[measured] SiC (P63mc, film, 4H, donor, cubic site, for N): defect level below the conduction band = 102 meV
[measured] ZnO (donor, bond-centred interstitial, for H): defect level below the conduction band = 53 meV
[measured] GaAs (for S): defect level below the conduction band = 6.1 meV
[measured] CdS (shallow muonium donor, from thermal ionisation, for Mu): defect level below the conduction band = 18 meV
[measured] Ge (donor, interstitial, for Li): defect level below the conduction band = 9.9 meV
[measured] Si (donor, 1s(A1) ground state, for P): defect level below the conduction band = 45 meV